Measured properties

[experimental] KF: static permittivity = 5.46
[experimental] CaF2 (film, epitaxial MBE film on Si): static permittivity = 6.8
[experimental] Pb(Zr0.52Ti0.48)O3 (ceramic, perovskite, poled, constant stress, along poling axis, 298 K): static permittivity = 730
[experimental] Co(NH4)2(SO4)2(H2O)6 (first principal value, monoclinic crystal): static permittivity = 6.13